Laboratory data

Task: give the experimental result for W ((110) face, low coverage, per adsorbed atom, for N).
Answer: heat of adsorption 155 kcal/mol

Q: What heat of adsorption has been measured for Fe (film, chemisorption, low coverage, for NH3, 298 K)?
A: 45 kcal/mol.

Task: give the experimental result for Ni ((111) face, initial, low coverage, for H2).
Answer: heat of adsorption 23 kcal/mol

Task: give the experimental result for CoCl2 (zero surface coverage, for 2-chlorobutane, 323 to 353 K).
Answer: heat of adsorption 9.4 kcal/mol